Laboratory data

| formula | nanoindentation hardness [GPa], lab-measured |
|---|---|
| Si (polycrystal, annealed fluidized-bed granules) | 9.9 |
| TiN (film, commercial PVD tool coating) | 24 |
| Ru0.47Zr0.53 (Pm-3m, film, B2 (CsCl type), as-deposited by cosputtering at 400 C, RuZr phase dominant, 1.8 nm composition modulation, 298 K) | 11.4 |
| Ti (film, 1310 nm thick film) | 3.34 |
| Zr3N4 (film, orthorhombic, film on Si substrate) | 8.8 |
| Cu (film, 500 nm electroplated, unaged, annealed 150 C then 250 C) | 1.36 |
| SiO2 (amorphous, film, PECVD film on Si, 50 nm indentation depth) | 9.5 |
| SiC (F-43m, film, 3C, approximate, 50 nm peak indentation depth) | 25 |